Reported measurements

compound	bond length (measured) [Å]
LiDy(PO3)4 (C2/c, shortest Li-O in LiO4 tetrahedron, for Li-O, 298 K)	2
Pd2Hg5 (tP14, shortest Pd-Hg distance, for Pd-Hg)	2.8
AlF3 (Fd-3m, η, pyrochlore, from structure fit, for Al-F)	1.8
YbBO3 (R-3c, β, calcite type, for B-O)	1.4
S (α (orthorhombic, S8 rings), average within S8 ring, for S-S)	2.1
NiAs2 (r, pararammelsbergite type, for As-As, 298 K)	2.4
V (Im-3m, bcc, for V-V, 298 K)	2.6
TiC (Fm-3m, rock-salt, for Ti-C)	2.2